SnMo6Se8
Forbidden gap: 0 eV

MoAl3
Forbidden gap: 0 eV

MoIr
Forbidden gap: 0 eV

PbMo6Se8
Forbidden gap: 0 eV